Laboratory data

Q: What density has been measured for Lu3Al5O12 (Ia-3d, garnet, Ce- or Pr-doped)?
A: 6.7 g/cm³.

Task: give the experimental result for Mg3(PO4)2 (P21/c, monoclinic).
Answer: density 2.7 g/cm³